Laboratory data

## C (Fd-3m, diamond, best type IIa natural diamond, 450 K)
Experimental results
thermal conductivity: 1300 W/(m K)

## BN (ceramic, hot-pressed, parallel to pressing direction, 1273 K)
Experimental results
thermal conductivity: 13 W/(m K)